CsH (Fm-3m, NaCl (B1), to CsCl (B2) structure) | measured | transition pressure 0.83 GPa
NH4NO3 (II, to IV, 338.5 K) | measured | transition pressure 0.1 GPa
GdCu (Pm-3m, CsCl type, to oP4-AuCd type, 298 K) | measured | transition pressure 12.8 GPa
Fe2O3 (Ia-3, β, to ζ-Fe2O3, 298 K) | measured | transition pressure 30 GPa
Mg (P63/mmc, hcp, to bcc, approximate, 298 K) | measured | transition pressure 50 GPa
CuI (423 K) | measured | transition pressure 1.2 GPa
GaSb (F-43m, zincblende, to site-disordered Imma structure (earlier assigned as beta-tin), approximate) | measured | transition pressure 7 GPa
I2 (diatomic molecular crystal, to monatomic iodine (molecular dissociation), 298 K) | measured | transition pressure 21 GPa
BiFeO3 (R3c, to intermediate orthorhombic phase, 298 K) | measured | transition pressure 4 GPa
Fe (bcc, to hcp epsilon phase) | measured | transition pressure 14 GPa
SbBr3 (I, to phase II, 348 K) | measured | transition pressure 0.2415 GPa
KHCO3 (P21/c, powder, kalicinite, monoclinic P21/a, to triclinic P-1 structure; deuterated sample (KDCO3)) | measured | transition pressure 3 GPa
KNO3 (between modifications II and IV, 293 K) | measured | transition pressure 0.2864 GPa
Cs (303 K) | measured | transition pressure 2.1643 GPa
Si (Fd-3m, diamond (Si-I), to β-Sn type (Si-II), 298 K) | measured | transition pressure 10.3 GPa
KSCN (I, to phase II, 447 K) | measured | transition pressure 0.1961 GPa